Measured properties

## Pt (polycrystal, commercially pure, 298 K)
Experimental results
Poisson's ratio: 0.39

## Mo (polycrystal, arc-cast)
Experimental results
Poisson's ratio: 0.31

## Si3N4 (ceramic, sintered)
Experimental results
Poisson's ratio: 0.3

## Si2N2O (ceramic, extrapolated to zero porosity, MgO additive)
Experimental results
Poisson's ratio: 0.2

## NbC0.97 (ceramic, hot-pressed, corrected to zero porosity, 298 K)
Experimental results
Poisson's ratio: 0.22

## Y (isotropic mean value)
Experimental results
Poisson's ratio: 0.296

## Ba
Experimental results
Poisson's ratio: 0.276

## Si3N4 (ceramic, pressureless sintered, 298 K)
Experimental results
Poisson's ratio: 0.23

## Cu (polycrystal)
Experimental results
Poisson's ratio: 0.345

## W (423 K)
Experimental results
Poisson's ratio: 0.28

## Pt0.826Rh0.174 (10 wt% Rh, 673 K)
Experimental results
Poisson's ratio: 0.372

## U (cast, 298 K)
Experimental results
Poisson's ratio: 0.21

## Ti2AlC (211 MAX phase)
Experimental results
Poisson's ratio: 0.19

## Cd (isotropic solid, 293 K)
Experimental results
Poisson's ratio: 0.3

## VSi2
Experimental results
Poisson's ratio: 0.167

## K (polycrystal)
Experimental results
Poisson's ratio: 0.31